Reported measurements

formula, source, Curie temperature [K]
V0.3Cr0.4Mn0.3Te, lab-measured, 270
Fe0.88Co0.12Si, lab-measured, 28
Nd5Fe2B6, lab-measured, 64.5
GaMo4Se8 (magnetic ordering temperature), lab-measured, 28
"La0.67Ca0.33MnO3 (Pnma, polycrystal, sol-gel sample)", lab-measured, 270
Fe2.6Cr0.4O4 (approximate), lab-measured, 763
"YFe2 (Fd-3m, cubic Laves)", lab-measured, 500
MgFe2O4 (spinel), lab-measured, 700
Cu0.5Ni0.5 (annealed), lab-measured, 62.5
Tb0.2Y0.8Fe2 (approximate), lab-measured, 588
"GaMo4Se8 (polycrystal, anomaly in M(T) at 500 Oe)", lab-measured, 27.5
"MgFe2O4 (Fd-3m, spinel, depends on inversion degree, lower-magnetisation sample)", lab-measured, 578
Gd (hcp), lab-measured, 289
"Pr0.5Sr0.38Ca0.12MnO3 (perovskite, ferromagnetic metal to paramagnetic insulator; antiferromagnetic at lower temperature)", lab-measured, 240
BiMnO3 (approximate), lab-measured, 100
"Co2MnSi (Fm-3m, L2_1)", lab-measured, 985